Values from experiment

compound	piezoelectric coefficient e36 (experimental) [C/m²]
KH2PO4 (213 K)	0.252